According to lab measurements, C (graphite, for C-C, 298 K) has a bond length of 1.42 Å. According to lab measurements, NaBr (cation-anion distance, half the cubic cell edge, for Na-Br) has a bond length of 2.97 Å. In the laboratory, Co3O4 (Fd-3m, spinel, octahedral Co3+ site, for Co-O) shows a bond length of 1.92 Å. According to lab measurements, HgS (F-43m, zinc blende, for Hg-S) has a bond length of 2.543 Å. According to lab measurements, NiPS3 (for Ni-S) has a bond length of 2.41 Å. In the laboratory, Cs3As2Cl9 (for As-Cl) shows a bond length of 2.25 Å. In the laboratory, BeO (P63mc, bromellite, the three equal bonds of four, for Be-O) shows a bond length of 1.642 Å. In the laboratory, Na(NH4)2Ir(NO2)6 (cubic, for Ir-N) shows a bond length of 2.06 Å. According to lab measurements, Ca (β, bcc, for Ca-Ca, 773 K) has a bond length of 3.877 Å. According to lab measurements, Ne (Fm-3m, fcc, for Ne-Ne, 4 K) has a bond length of 3.155 Å. According to lab measurements, Mg (cph, for Mg-Mg) has a bond length of 3.21 Å. In the laboratory, Cu(NH3)4(CuI2)2 (P-1, Cu(II) site, N(2), for Cu-N) shows a bond length of 2.11 Å.